Values from experiment

Q: What cohesive energy has been measured for WCl2 (standard atomization enthalpy)?
A: 322.1 kcal/mol.

Task: give the experimental result for Sb (α (rhombohedral), enthalpy of atomization, 298 K).
Answer: cohesive energy 63 kcal/mol

Q: What cohesive energy has been measured for Bi (heat of sublimation)?
A: 49.5 kcal/mol.

Task: give the experimental result for Be (P63/mmc, hcp).
Answer: cohesive energy 75 kcal/mol

Task: give the experimental result for Mg (enthalpy of sublimation).
Answer: cohesive energy 34.8 kcal/mol

Q: What cohesive energy has been measured for Pr (enthalpy of sublimation at 298 K, 298 K)?
A: 85 kcal/mol.

Q: What cohesive energy has been measured for Cs (sublimation enthalpy at 298 K, 298 K)?
A: 18.8 kcal/mol.

Q: What cohesive energy has been measured for CaO?
A: 257 kcal/mol.

Q: What cohesive energy has been measured for B (sublimation enthalpy at 298 K, 298 K)?
A: 128 kcal/mol.

Task: give the experimental result for Cd.
Answer: cohesive energy 28 kcal/mol

Q: What cohesive energy has been measured for C (enthalpy of formation of gaseous atoms at 298 K, 298 K)?
A: 170.9 kcal/mol.

Task: give the experimental result for Zn (heat of sublimation, 298 K).
Answer: cohesive energy 31.2 kcal/mol

Task: give the experimental result for Ru (heat of sublimation to free atoms, 298 K).
Answer: cohesive energy 160 kcal/mol

Task: give the experimental result for Cu (bulk).
Answer: cohesive energy 80.4 kcal/mol

Task: give the experimental result for BaBr2.
Answer: cohesive energy 275.8 kcal/mol

Task: give the experimental result for Sc (heat of sublimation).
Answer: cohesive energy 91 kcal/mol

Task: give the experimental result for Nb (Im-3m, bcc, heat of sublimation).
Answer: cohesive energy 173 kcal/mol

Task: give the experimental result for Ta (Im-3m, bcc, atomization enthalpy at 298 K, 298 K).
Answer: cohesive energy 187 kcal/mol

Task: give the experimental result for Yb (heat of formation of gaseous atoms).
Answer: cohesive energy 40 kcal/mol

Task: give the experimental result for Hf (enthalpy of formation of gaseous atoms at 298 K, 298 K).
Answer: cohesive energy 148 kcal/mol

Task: give the experimental result for Cs (298 K).
Answer: cohesive energy 18.8 kcal/mol

Task: give the experimental result for W (Im-3m, bcc, sublimation enthalpy at 298 K, 298 K).
Answer: cohesive energy 202.66 kcal/mol

Q: What cohesive energy has been measured for Se (sublimation enthalpy to monatomic gas, 298.15 K)?
A: 56.25 kcal/mol.

Q: What cohesive energy has been measured for Tb (enthalpy of atomization at 300 K, 300 K)?
A: 90 kcal/mol.